Reported measurements

| formula | Knoop hardness [kgf/mm²], measured |
|---|---|
| Pt (fcc) | 65 |